Values from experiment

When Cr0.3358Si0.6642 (P6222, C40 type, 298 K) is measured, the unit cell is a = 4.424 Å, c = 6.347 Å.

Researchers measured V3O5 (monoclinic, low-temperature, below the 430 K transition) and found that its unit cell is a = 9.87 Å, b = 5.052 Å, c = 7.012 Å.

When Zr0.93Mg0.07O1.93 (powder, tetragonal, pseudo-cubic fluorite-type cell, nominal composition, calcined at 950 C, 14% monoclinic also present) is measured, the unit cell is a = 5.097 Å, c = 5.142 Å.

Researchers measured MnCl2 (hexagonal cell, 298 K) and found that its unit cell is a = 3.686 Å.

Researchers measured H3PO4 and found that its unit cell is a = 11.65 Å, b = 4.84 Å, c = 5.78 Å.

When GaAs (extrapolated to 0 K) is measured, the unit cell is a = 5.65 Å.

When Ag0.973Sb0.027 (1939 angstrom, possibly kX, 291 K) is measured, the unit cell is a = 4.094 Å.

Researchers measured Na (Im-3m, bcc (A2), 80 K) and found that its unit cell is a = 4.24 Å.

When YBa2Cu3O7 (orthorhombic) is measured, the unit cell is c = 11.63 Å.

Researchers measured Ru(NH3)6Cl3 and found that its unit cell is a = 12.7 Å, b = 21.6 Å, c = 14.1 Å.

When NdFe12B6 (R-3m, SrNi12B6 type, metastable, alpha-Fe and Nd5Fe18B18 impurities, 298 K) is measured, the unit cell is a = 9.586 Å, c = 7.551 Å.

Researchers measured S (α, orthorhombic, 298 K) and found that its unit cell is a = 10.414 Å, c = 24.369 Å.

When Mg0.32Mg2.36Fe0.48Al0.16Al1.28Si2.72O10(OH)2(H2O)4 (vermiculite) is measured, the unit cell is a = 5.33 Å, b = 9.18 Å, c = 28.9 Å.

When Na4Ge9O20 is measured, the unit cell is a = 14.98 Å, c = 7.38 Å.

Researchers measured TiO0.4N0.6 (Fm-3m, rock-salt, sintered at 1600 C) and found that its unit cell is a = 4.25 Å.

When BeS (F-43m, zincblende, 298 K) is measured, the unit cell is a = 4.89 Å.

Researchers measured CrPdO2 (powder, delafossite) and found that its unit cell is a = 2.923 Å, c = 18.087 Å.

Researchers measured Nb3N4 (film, cubic, grown on MgO (100) at 200 mTorr, Nb-deficient cubic) and found that its unit cell is a = 4.343 Å.

When LaSrAlO4 is measured, the unit cell is a = 3.75 Å, c = 12.63 Å.

When (Y0.96Tb0.02Eu0.02)2O3 (film, cubic, approximate, [111]-oriented film on quartz) is measured, the unit cell is a = 10.664 Å.

Researchers measured TiIr3 (Pm-3m, AuCu3 type) and found that its unit cell is a = 3.845 Å.

Researchers measured Fe2CuO4 (Fd-3m, cubic spinel, quenched from 1000 °C) and found that its unit cell is a = 8.39 Å.

When C4.9CuCl2 (stage 1 graphite intercalation compound, c-axis identity period (layer repeat)) is measured, the unit cell is c = 9.4 Å.

When FeAs2 (loellingite, 298 K) is measured, the unit cell is b = 5.984 Å.